Measurements on Ag0.38Pb3.23Sb0.38Te4 (cubic) yield a unit cell of a = 6.428 Å.
By experiment, one obtains for Cs2(UO2)2P6O18 a unit cell of a = 6.988 Å, b = 10.838 Å, c = 13.309 Å.
Measurements on CaAl2Si2O8(H2O)4 (gismondine, P21/a setting, c unique, gamma 92.417 deg) yield a unit cell of a = 9.843 Å, b = 10.023 Å, c = 10.616 Å.
Measurements on BaNb4O6 (P4/mmm) yield a unit cell of a = 4.182 Å, c = 8.213 Å.
By experiment, one obtains for K2NiF4 (I4/mmm, K2NiF4 type) a unit cell of a = 4.013 Å, c = 13.088 Å.
Measurements on Bi4Ti3O12 (Aurivillius, B2cb) yield a unit cell of a = 5.446 Å.
Measurements on ZrB2 (P6/mmm, AlB2 type, approximate) yield a unit cell of a = 3.16 Å, c = 3.53 Å.
Measurements on MnFeGe (P63/mmc, NiAs type) yield a unit cell of a = 4.1 Å.
By experiment, one obtains for Cu3ErSe3 (trigonal, Cu2Gd2/3Se2 type) a unit cell of a = 4.023 Å, c = 6.561 Å.
Measurements on Ti0.521C0.175N0.304 (Fm-3m, film, NaCl type, strained arc-deposited coating, composition by EDS) yield a unit cell of a = 4.272 Å.
Measurements on Ca5Al6O14 (orthorhombic) yield a unit cell of a = 10.975 Å, b = 11.25 Å, c = 10.284 Å.
Measurements on PbTe (powder) yield a unit cell of a = 6.461 Å.